Reported measurements

By experiment, one obtains for Er2(SO4)3(H2O)8 (monoclinic) a unit cell of a = 13.443 Å, b = 6.68 Å, c = 18.164 Å. Measurements on ScFeZn3O6 (R-3m, (1,3)-type) yield a unit cell of a = 3.274 Å, c = 41.59 Å. Measurements on CaH2 (C29 type) yield a unit cell of a = 5.94 Å, b = 6.84 Å, c = 3.6 Å. Measurements on TaON yield a unit cell of a = 4.958 Å, b = 5.027 Å, c = 5.175 Å. Measurements on Ba2(AlO2)4(SiO2)6(H2O)8 (edingtonite) yield a unit cell of a = 9.54 Å, b = 9.65 Å, c = 6.5 Å. Measurements on Al(OH)3 (nordstrandite) yield a unit cell of c = 4.98 Å. Measurements on CuAlO2 (delafossite) yield a unit cell of a = 2.857 Å, c = 16.939 Å. By experiment, one obtains for Na2Ca2(Al2Si3O10)3(H2O)8 (mesolite) a unit cell of b = 6.55 Å, c = 18.48 Å. Measurements on RbSr2Nb3O10 (P4/mmm) yield a unit cell of a = 3.899 Å, c = 15.283 Å. Measurements on TiO2 (brookite) yield a unit cell of a = 5.46 Å, b = 9.18 Å, c = 5.14 Å. By experiment, one obtains for CoSn (P6/mmm, B35) a unit cell of a = 5.278 Å, c = 4.258 Å. By experiment, one obtains for Sn7Sb2Te10 (cubic, quenched metastable high-temperature phase) a unit cell of a = 6.255 Å. Measurements on K2(UO2)2(AsO4)2(H2O)6 (abernathyite) yield a unit cell of a = 7.176 Å, c = 18.126 Å. Measurements on PuGa2 (P6/mmm, AlB2 type) yield a unit cell of a = 4.246 Å, c = 4.119 Å. Measurements on TiP (P63/mmc, TiAs type, 298 K) yield a unit cell of a = 3.513 Å, c = 11.75 Å. Measurements on Al0.5CoCrCuFeNi (polycrystal, fcc, as-cast) yield a unit cell of a = 3.59 Å. Measurements on SiC (hexagonal, 300 K) yield a unit cell of a = 3.081 Å, c = 15.117 Å. By experiment, one obtains for MnSe2 (Pa-3, pyrite) a unit cell of a = 6.42 Å. By experiment, one obtains for MnLi2(PO3)4 (Pmcn setting) a unit cell of a = 9.248 Å, b = 10.09 Å, c = 9.403 Å. Measurements on Cs2AgYCl6 (Fm-3m, cubic elpasolite (K2NaAlF6 type)) yield a unit cell of a = 10.698 Å. Measurements on Ca9Y(VO4)7 (R3c, powder, whitlockite type) yield a unit cell of a = 10.837 Å, c = 37.916 Å. By experiment, one obtains for MnZn9 (δ1, hexagonal) a unit cell of a = 12.8 Å, c = 57.6 Å. Measurements on LaNi9In2 (YNi9In2 type) yield a unit cell of a = 8.339 Å, c = 4.877 Å. By experiment, one obtains for PbTiO3 (film, tetragonal perovskite, sol-gel film on (110) sapphire) a unit cell of a = 3.94 Å, c = 4.08 Å. By experiment, one obtains for UO2SO4(H2O)3 (orthorhombic) a unit cell of a = 12.58 Å, b = 17 Å, c = 6.73 Å. Measurements on Ga1.75In0.25Se3 (F-43m, sphalerite) yield a unit cell of a = 5.46 Å. By experiment, one obtains for Sn10Sb2FeSe19 (triclinic pseudo-tetragonal layer subcell of misfit structure) a unit cell of a = 5.969 Å, b = 6.004 Å, c = 12.238 Å. By experiment, one obtains for Mg2TiO4 (P4122, tetragonal qandilite, low-temperature form synthesized at 773 K) a unit cell of a = 5.974 Å, c = 8.414 Å. Measurements on Cu2ZnGeSe4 (I-42m, stannite) yield a unit cell of a = 5.62 Å, c = 11.06 Å. Measurements on Eu0.5Y0.5Al3(BO3)4 (R32, huntite type) yield a unit cell of a = 9.294 Å, c = 7.249 Å. By experiment, one obtains for La0.5Sr0.5Ga0.6Zr0.4O3 (ceramic, orthorhombic perovskite, oxygen-deficient, O3-delta, 298 K) a unit cell of a = 7.984 Å, b = 5.642 Å, c = 5.643 Å. By experiment, one obtains for GaSbCl6 a unit cell of a = 9.837 Å, b = 7.812 Å, c = 12.504 Å.